Laboratory data

compound	core-level binding energy (experimental) [eV]
ZnTe (film, Te 3d5/2, relative to valence band maximum, for Te)	571.88
Zn0.9Fe0.1O (P63mc, film, wurtzite, 2p3/2, for Fe)	710.3
Fe3O4 (film, Fe 2p, fitted component of mixed oxide scale on steel oxidised at 600 C, for Fe)	709.75
Ag2O (3d5/2, for Ag)	367.7
AsI3 (3d, for As)	43.5
Ce (N4,5, for Ce)	111
Fe (3s, relative to vacuum level (work function added), for Fe)	96.06
Zn (3d3/2, for Zn)	10.2
Cs11O3Rb7 (3p3/2, for Rb)	240.2
KBr (3p, charging-corrected, relative to vacuum, for K)	21.8
Cd(OH)2 (film, 3d5/2, for Cd, 300 K)	405
In (3s1/2, for In)	826